Laboratory data

[measured] Hg2Cl2 (tetragonal, isotropic Hill average from single-crystal elastic constants, 298 K): longitudinal speed of sound = 2 km/s
[measured] ZnS (sphalerite, isotropic polycrystalline average): longitudinal speed of sound = 5.4 km/s
[measured] Y3Fe5O12 (along [100]): longitudinal speed of sound = 7.2 km/s
[measured] C (Fd-3m, diamond, 298 K): longitudinal speed of sound = 18 km/s
[measured] Al2O3 (ceramic, dense): longitudinal speed of sound = 9.8 km/s
[measured] Mo (298 K): longitudinal speed of sound = 6.7 km/s
[measured] PbS (galena, along [111], 298 K): longitudinal speed of sound = 3.6 km/s
[measured] Ni: longitudinal speed of sound = 5.8 km/s